Laboratory data

| compound | density [g/cm³], measured |
|---|---|
| Au5Al2 (orthorhombic) | 14.9 |
| Mg (fully dense) | 1.738 |
| Mn (293 K) | 7.46 |
| TlF3 (298 K) | 8.65 |
| Ba(UO2)2(PO4)2(H2O)6 (P21/c, meta-uranocircite II, monoclinic, synthetic, X-ray density) | 4 |
| Fe2O3 (γ (maghemite)) | 5 |
| Fe0.482Ni0.518 | 8.25 |
| K2S4O6 (Cc, monoclinic) | 2.296 |
| Ca2.04Mn0.81Fe1.44Mg0.03Al0.68Si3O12 (garnet, natural andradite-spessartine garnet, average value) | 3.98 |
| TiO (298 K) | 4.888 |
| ZrO2 (baddeleyite) | 5.89 |
| TlS (I4/mcm, tetragonal) | 7.61 |
| CaSO4(H2O)2 (gypsum, specific gravity, commercial pigment or extender grade) | 2.3 |
| NbCoSn (F-43m, polycrystal, half-Heusler, 99.86% dense, spark plasma sintered) | 8.51 |
| CuO (293 to 298 K) | 6.4 |
| Ag2Ga2SiS6 (α, tetragonal, calculated from X-ray cell) | 3.9783 |
| YB6 | 3.67 |
| ThO2 (Fm-3m, fluorite, theoretical density) | 10 |
| Na3Zr2Si2PO12 (monoclinic NASICON, theoretical density from X-ray cell) | 3.259 |
| Hf2Be17 | 4.763 |
| CsClO4 (Pnma, H0_2) | 3.327 |
| KPbBP2O8 (tetragonal, calculated from X-ray cell) | 4.185 |
| NaCl (Fm-3m, halite) | 2.2 |
| CaMn2(BeSiO4)3 (P21/c, trimerite, calculated from X-ray cell) | 3.507 |